Researchers measured CuF2 (shortest equatorial bonds of elongated CuF6 octahedron, for Cu-F) and found that its bond length is 1.93 Å.
When YBa2Cu3O7 (orthorhombic, shortest Ba-O, average of several refinements, for Ba-O) is measured, the bond length is 2.747 Å.
When NbCl5 (shorter terminal Nb-Cl bond in Nb2Cl10 dimer, for Nb-Cl) is measured, the bond length is 2.25 Å.
When LiVS2 (for Li-S) is measured, the bond length is 2.54 Å.
When Mn2SiO4 (tephroite, mean over SiO4 tetrahedron, for Si-O) is measured, the bond length is 1.639 Å.
Researchers measured Sr (Fm-3m, fcc, for Sr-Sr, 298 K) and found that its bond length is 4.303 Å.
Researchers measured MgAl2O4 (Fd-3m, spinel, tetrahedral site, for Mg-O, 693 K) and found that its bond length is 1.9327 Å.
Researchers measured Y (P63/mmc, hcp (A3), for Y-Y, 298 K) and found that its bond length is 3.556 Å.
Researchers measured Cu(NO3)2HgO(H2O)3 (regular CuO6 octahedron, equatorial and axial equal, for Cu-O) and found that its bond length is 2.1 Å.
Researchers measured V3O5 (mean in octahedron 2 (V3-V4), for V-O) and found that its bond length is 2.018 Å.
Researchers measured WTe2 (for W-W) and found that its bond length is 2.86 Å.
When Nd0.8Sr0.2Mn0.8Co0.2O3 (Pnma, powder, orthorhombic perovskite, mixed Mn/Co site to O1, sol-gel sample, for Mn-O) is measured, the bond length is 1.95 Å.
Researchers measured BaCu2P4 (Fddd, for Ba-Cu) and found that its bond length is 3.556 Å.
When CaAl2Si2O8 (P-1, anorthite, mean of T1mzo site, for Si-O) is measured, the bond length is 1.608 Å.
When Ca5Si6O16(OH)2(H2O)7 (14 A tobermorite, MDO2 polytype, average over Ca-O polyhedra, refined structure, for Ca-O) is measured, the bond length is 2.44 Å.
Researchers measured LaB6 (Pm-3m, CaB6 type, for La-B) and found that its bond length is 3.05 Å.